Experimental results

compound	bond length (measured) [Å]
LiF (Fm-3m, rocksalt, for Li-F)	2
La (Fm-3m, β, fcc, Cu type, for La-La)	3.8
CuH (P63mc, wurtzite, single apical bond, for Cu-H)	1.7
NaCl (for Na-Cl)	2.8
Ca0.997Mg0.273Fe0.676Mn0.054(CO3)2 (R-3, ankerite, for C-O)	1.3
Ca3Fe3.5V1.5O12 (Ia-3d, powder, garnet, octahedral Fe site, for Fe-O)	2.1
PtO (for Pt-O)	2
Si ((100) face, clean 2x1 reconstructed surface, near-surface measurement, for Si-Si)	2.3
UO2F2 (six equatorial F neighbours, for U-F)	2.4
CaMgSiO4 (Pnma, olivine, mean of SiO4 tetrahedron, for Si-O)	1.6
CaO (Fm-3m, lime, six equal cation-anion distances, for Ca-O)	2.4
VO2 (P42/mnm, rutile, two equal bonds of MX6 octahedron, for V-O)	1.9
La (for La-La, 298 K)	3.7
Dy4B4O11F2 (C2/c, shortest Dy-O, Dy2 site, for Dy-O, 293 K)	2.3
Er (for Er-Er)	3.5
MgFe(SO4)2(OH)(H2O)7 (botryogen, mean over S(2)O4 tetrahedron, for S-O)	1.5
FeO (wustite, cation-oxygen distance, six-fold site mean, for Fe-O)	2.2
PdTl2Se2 (Pbam, orthorhombic, for Tl-Se)	3.5
CsBi2 (Fd-3m, MgCu2 type, for Bi-Bi)	3.5
ThN (Fm-3m, NaCl-type, for Th-N, 298 K)	2.6
LiH (for Li-H)	2
ThAs (Fm-3m, NaCl type, for Th-As)	3
Na2MnF5 (P21/c, mean over distorted MnF6 octahedra, for Mn-F)	1.9
Hg (α, hR1, for Hg-Hg, 227 K)	3
HgBr2 (distorted octahedral, two nearest Br of distorted octahedron, for Hg-Br)	2.5
Re3I9 (P21/m, longer of two Re-Re distances, for Re-Re)	2.5
K3IO5 (P4/ncc, powder, fifth I-O bond, for I-O)	1.8
Nb6F15 (cubic, bridging F, for Nb-F)	2
LaAlO3 (Pm-3m, perovskite, for Al-O)	1.9
Bi2Te3 (R-3m, tetradymite, shorter of two Bi-Te distances, for Bi-Te)	3.1
Hf (hcp, average of the two near-neighbour distances, for Hf-Hf, 298 K)	3.2
Fe2(TeO3)2SO4(H2O)3 (poughite, shortest Te-O distance, Te(2) site, for Te-O)	1.9